Laboratory data

In the laboratory, CuSO4(H2O)5 (for Cu) shows an effective paramagnetic moment of 1.9 μB.
In the laboratory, LaMnSi (P4/nmm, PbFCl type, for Mn) shows an effective paramagnetic moment of 2 μB.
In the laboratory, Sm (for Sm) shows an effective paramagnetic moment of 1.7 μB.
According to lab measurements, Sm2O3 (apparent value at this temperature, for Sm, 298 K) has an effective paramagnetic moment of 1.5 μB.
In the laboratory, CoCl2 (fit above 400 K, for Co) shows an effective paramagnetic moment of 5 μB.
In the laboratory, EuF2 (n_eff from susceptibility at 300 K, for Eu, 300 K) shows an effective paramagnetic moment of 7.5 μB.
According to lab measurements, TbCo1.8B2 (for Tb) has an effective paramagnetic moment of 9.8 μB.
According to lab measurements, NdOs4As12 (Im-3, filled skutterudite, low-temperature Curie-Weiss range, crystal-field ground state, for Nd) has an effective paramagnetic moment of 2.5 μB.
According to lab measurements, GdB6 (for Gd) has an effective paramagnetic moment of 8 μB.
In the laboratory, PrRu4Sb12 (filled skutterudite, Curie-Weiss fit above 50 K, for Pr) shows an effective paramagnetic moment of 3.6 μB.
In the laboratory, MoCl3 (for Mo, 290 K) shows an effective paramagnetic moment of 0.67 μB.
According to lab measurements, Ba2ScO3CoP (polycrystal, impurity phase possibly present, for Co) has an effective paramagnetic moment of 1 μB.